Experimental results

- GeTe (R3m, rhombohedral, hexagonal axes, 298 K): unit cell (experimental) a = 4.164 Å, c = 10.69 Å
- DyBa2Cu3O7 (orthorhombic 1-2-3): unit cell (experimental) a = 3.828 Å, b = 3.889 Å, c = 11.668 Å
- SrSn0.7Fe0.3O3 (powder, GdFeO3-type perovskite, oxygen-deficient): unit cell (experimental) a = 5.68 Å, b = 5.659 Å, c = 8 Å
- CsCdDySe3 (153 K): unit cell (experimental) a = 4.242 Å, b = 15.827 Å, c = 11.083 Å